Laboratory data

[measured] Ru (polycrystal, forged): Young's modulus = 414 GPa
[measured] Nb (Im-3m, bcc): Young's modulus = 113 GPa
[measured] Ce0.45Nd0.45Fe3.5Co0.5Sb12 (filled skutterudite, p-type): Young's modulus = 130 GPa
[measured] Fe (polycrystal, soft, 293 K): Young's modulus = 211 GPa
[measured] BeO (ceramic, α, hexagonal, 99% pure, density 2.90 g/cm3, about 96% dense): Young's modulus = 351 GPa
[measured] ZrO2 (ceramic, typical value): Young's modulus = 207 GPa
[measured] SiC (6H): Young's modulus = 488 GPa
[measured] CdGeAs2: Young's modulus = 74 GPa
[measured] Zn (along c): Young's modulus = 35 GPa
[measured] ZrN (ceramic, 2% porosity, 298 K): Young's modulus = 380 GPa
[measured] Al2O3 (ceramic, AD999 grade): Young's modulus = 406 GPa
[measured] Ta (Im-3m, bcc, approximate, commercially pure metal, 294 K): Young's modulus = 186 GPa
[measured] Pd (polycrystal, conventional coarse-grained, 298 K): Young's modulus = 123 GPa
[measured] Ti0.5Nb0.5 (polycrystal, β, annealed 800 °C, water quenched): Young's modulus = 85 GPa
[measured] As (α, rhombohedral, perpendicular to the puckered sheets, along c): Young's modulus = 7.3 GPa
[measured] Si3N4 (ceramic, commercial dense grade N600A, 293 K): Young's modulus = 285 GPa